Q: What heat capacity has been measured for Sm2O3 (monoclinic, 298 K)?
A: 27.37 cal/(mol K).

Task: give the experimental result for P2S5 (298 K).
Answer: heat capacity 35.367 cal/(mol K)

Task: give the experimental result for Pr2O3 (298 K).
Answer: heat capacity 27.487 cal/(mol K)

Task: give the experimental result for NbB1.963 (293 K).
Answer: heat capacity 11.42 cal/(mol K)